Measured properties

compound, source, heat capacity [J/(mol K)]
"Si (Fd-3m, diamond cubic)", measured, 19.5
Bi2O3 (289.3 K), measured, 109.8
UO2(NO3)2(H2O)6 (298.15 K), measured, 468
"MgSiO3 (Pbca, enstatite, 298 K)", measured, 81.84
"V2O3 (R-3c, corundum, 298.15 K)", measured, 104.96
Ni (at 273 or 293 K), measured, 25.8
Ag2Te (298.15 K), measured, 85
MnO2 (273 K), measured, 55.2